Values from experiment

compound, source, density [g/cm³]
(NH4)2H3IO6 (298 K), measured, 2.85
"OsO2 (P42/mnm, rutile)", measured, 11.4